Measured properties

By experiment, one obtains for La (β) a superconducting temperature of 6.1 K.
Measurements on Hg (solid, isotope-enriched, mean mass 202.4) yield a superconducting temperature of 4.143 K.
By experiment, one obtains for Bi2La0.25Pr0.25Ca2.5Cu2O8 (ceramic, 2212, resistive onset, sintered in O2, oxygen content not determined) a superconducting temperature of 65 K.
By experiment, one obtains for Na0.3CoO2(H2O)1.3 (approximate value, approximate Na content) a superconducting temperature of 4 K.
By experiment, one obtains for Bi2Sr2Ca2Cu3O10 (Bi-2223, maximum Tc) a superconducting temperature of 110 K.
By experiment, one obtains for Er1.2Mo6S8 (R-3, Chevrel phase) a superconducting temperature of 1.85 K.
By experiment, one obtains for TlBa2Ca2Cu3O9 (Tl-1223, approximate, typical value) a superconducting temperature of 110 K.
By experiment, one obtains for Nb3Sn (Pm-3n, film, A15, onset, 633 nm bronze-route layer reacted at 700 C, Sn gradient, 0.4 at.% Cu) a superconducting temperature of 17.15 K.
Measurements on Rh5Ge3 (orthorhombic) yield a superconducting temperature of 2.12 K.
By experiment, one obtains for Tl2Ba2CuO6 (Tl-2201, oxygen excess of unstated delta) a superconducting temperature of 93 K.
By experiment, one obtains for Li0.9Mo6O17 (molybdenum bronze) a superconducting temperature of 1.9 K.
By experiment, one obtains for Ti0.5Zr0.5 (α^m (martensitic), as-cast) a superconducting temperature of 1.6 K.